Laboratory data

| compound | unit cell, measured |
|---|---|
| Al2Gd3 (P42/mnm, Al2Zr3 type) | a = 8.32 Å, c = 7.63 Å |
| ErSi2 (hexagonal) | a = 3.78 Å |
| PbCr2Se4 (hexagonal) | a = 22.33 Å |
| YbCr2Se4 (P6, hexagonal) | a = 22.4 Å, c = 3.5 Å |
| NbCoSb (F-43m, polycrystal, half-Heusler, hot pressed at 900 C, trace Nb3Sb) | a = 5.9 Å |
| Pd3Zr (P63/mmc, DO24) | a = 5.61 Å, c = 9.23 Å |
| AlH3 (R-3c, α) | a = 4.45 Å, c = 11.8 Å |
| La2CuO4 (tetragonal) | a = 3.81 Å, c = 13.18 Å |
| Sr0.7La0.3Fe2As2 (I4/mmm, film, ThCr2Si2 type, metastable) | a = 3.95 Å, c = 12.1 Å |
| CaFeSi2O6 (hedenbergite) | a = 9.84 Å, b = 9.02 Å, c = 5.24 Å |
| Y3C1.11 | a = 5.06 Å |
| CuAl2 (θ) | a = 6.06 Å, c = 4.87 Å |
| KFe(CrO4)2 (yavapaiite type) | a = 8.64 Å, b = 5.5 Å, c = 7.64 Å |
| PrPt0.25Ga3.75 (I4/mmm, BaAl4 type) | a = 4.32 Å, c = 10.11 Å |
| Bi2Sr2Ca0.7Na0.3Cu2O8 (ceramic, 2212, nominal composition, oxygen content not determined) | a = 5.42 Å, b = 5.43 Å, c = 30.91 Å |
| Fe2.34Mg0.49O4 (powder, maghemite) | a = 8.35 Å, c = 25.06 Å |